Measurements on EuSe (Fm-3m, NaCl type, to CsCl structure, approximate) yield a transition pressure of 14.5 GPa.

Measurements on Ni24.25Co24.25Fe24.25Cr24.25Pd3 (fcc, to hcp, onset, sluggish) yield a transition pressure of 20.9 GPa.

Measurements on Ti (P63/mmc, polycrystal, alpha (hcp), to omega, shock loading, high purity (360 ppm O)) yield a transition pressure of 10.4 GPa.

Measurements on Ge (to metallic phase) yield a transition pressure of 10.5 GPa.

Measurements on Tl (II, to Tl III, 298 K) yield a transition pressure of 3.67 GPa.

Measurements on Si (Fd-3m, diamond, to beta-tin, on pressure increase, 298 K) yield a transition pressure of 11 GPa.

Measurements on K (K-IIIa (C-centred guest), to K-IIIb, A-centred orthorhombic guest structure) yield a transition pressure of 30 GPa.

By experiment, one obtains for Li (Fm-3m, fcc, to cI16 via intermediate hR1, approximate, 180 K) a transition pressure of 40 GPa.

By experiment, one obtains for CdAl2Se4 (I-4, defect chalcopyrite, to disordered NaCl type, on compression) a transition pressure of 9.6 GPa.

Measurements on SmS (black, to metallic yellow phase, cubic structure unchanged) yield a transition pressure of 0.65 GPa.

Measurements on Fe0.798V0.202 (powder, α (bcc), to ε (hcp), onset on loading, corrected for pressure gradient) yield a transition pressure of 33 GPa.

Measurements on Na (Im-3m, bcc (Na-I), to cF4-Cu type (Na-II), 298 K) yield a transition pressure of 65 GPa.

Measurements on Bi (mC4, to tI, incommensurate, 298 K) yield a transition pressure of 2.7 GPa.

Measurements on NaClO3 (II, to phase IV, 408 K) yield a transition pressure of 2.7527 GPa.

By experiment, one obtains for AgGaS2 (unidentified high-pressure phase, second transition, to disordered NaCl or alpha-NaFeO2 structure, 300 K) a transition pressure of 11.6 GPa.

By experiment, one obtains for LiIn (Fd-3m, NaTl type, to CsCl type, 298 K) a transition pressure of 11 GPa.

By experiment, one obtains for CoI2 (insulator to metal (Mott) transition, electronic) a transition pressure of 12 GPa.

By experiment, one obtains for InSb (Immm, P3 (Immm), to site-disordered bcc via intermediate phase, onset, 298 K) a transition pressure of 21 GPa.

By experiment, one obtains for Pr (Fm-3m, cF4-Cu type, to hR8-Pr, 298 K) a transition pressure of 7.4 GPa.

Measurements on Ba (calibration fixed point) yield a transition pressure of 5.5 GPa.

By experiment, one obtains for ZnSe (F-43m, zinc blende, to rock salt (metallic), onset, 298 K) a transition pressure of 13.5 GPa.

Measurements on TiO2 (P42/mnm, rutile, to columbite (alpha-PbO2 type), on compression, 20-30 um grains) yield a transition pressure of 10.4 GPa.

Measurements on Fe (to hcp (epsilon)) yield a transition pressure of 13 GPa.

By experiment, one obtains for TiO2 (P42/mnm, rutile, onset under uniaxial shock (Hugoniot), approximate, to high-pressure phase, possibly fluorite type, along [110]) a transition pressure of 17 GPa.

Measurements on FeSe (tetragonal, to hexagonal NiAs-type) yield a transition pressure of 12 GPa.

Measurements on Sc2(WO4)3 (second structural transition, to second monoclinic phase, 298 K) yield a transition pressure of 1.6 GPa.

Measurements on ZnTe (cinnabar, to Cmcm, on pressure increase, 298 K) yield a transition pressure of 11 GPa.

Measurements on GaN (P63mc, wurtzite, to NaCl structure, onset on loading) yield a transition pressure of 37 GPa.

Measurements on CaCO3 (CaCO3-II, to CaCO3-III, 298 K) yield a transition pressure of 2.5 GPa.

By experiment, one obtains for Fe (P63/mmc, ε, to α, onset on decreasing pressure, 463 K) a transition pressure of 8.2 GPa.

By experiment, one obtains for Am (Am-I, to Am-II, approximate) a transition pressure of 6 GPa.

By experiment, one obtains for P (black (A17), to rhombohedral A7 structure) a transition pressure of 4.2 GPa.